Experimental results

Experiments find that Ag (fcc, for Ag-Ag, 298 K) has a bond length of 2.9 Å.

Experiment gives ErBa2Cu3O7 (Pmmm, orthorhombic, Ba-O(1) bond, for Ba-O) a bond length of 2.728 Å.